Laboratory data

| formula | refractive index, lab-measured |
|---|---|
| CaCu(AsO4)(OH) (at 589 nm, conichalcite, natural crystal, minor V for As, middle principal value) | 1.831 |
| (NH4)2MnF5 (at 589 nm, greatest principal value) | 1.495 |
| AgGaS2 (I-42d, at 490 nm, in the basal plane) | 2.7148 |
| CeO2 (film, at 550 nm, substrate at 50 C) | 2.18 |
| ZrO2 (film, centre of visible spectrum) | 2.1 |
| SiO2 (amorphous, at 1500 nm, synthetic fused silica, Suprasil) | 1.4446 |
| LiMnPO4 (Pnma, at 589 nm, lithiophilite, middle principal value) | 1.673 |
| Ta2O5 (film, approximate, at midpoint of transparency range) | 2.1 |
| CuBr (at 535 nm) | 2.16 |
| FeSO4(H2O)7 (at 589 nm, melanterite, greatest principal value) | 1.49 |
| NaFe3(PO4)2(OH)4(H2O)2 (at 589 nm, cyrilovite, in the basal plane) | 1.803 |
| Ge (typical approximate value) | 4 |
| PbO2 (P42/mnm, at 589 nm, rutile, in the basal plane) | 2.35 |
| W (at 472 nm, bulk sample) | 2.99 |
| Ca5(PO4)3Cl (at 589 nm, apatite, in the basal plane) | 1.666 |
| C (Fd-3m, diamond, red light) | 2.407 |
| NH4H2PO4 (point group -42m, in the basal plane) | 1.52 |
| ZnS (at 4000 nm, Cleartran grade) | 2.2523 |
| Y3Al5O12 (Ia-3d, at 1000 nm, garnet, doped with 1 at.% Nd) | 1.82 |
| (NH4)2HPO4 (at 589 nm, middle principal value) | 1.57 |
| NH4H2PO4 (at 600 nm, in air, in the basal plane) | 1.524 |
| TiO2 (at 589 nm, rutile, synthetic, greatest principal value) | 2.9 |
| TiO2 (film, visible range) | 2.4 |
| BAsO4 (at 589 nm, tetragonal, greatest principal value) | 1.69 |